CuNb2O6
Band gap: 1.9 eV

NbNi2Sn
Band gap: 0 eV

Nb3Se5Cl7
Band gap: 1.49 eV

Li2Nd2Ti3O10
Band gap: 3.65 eV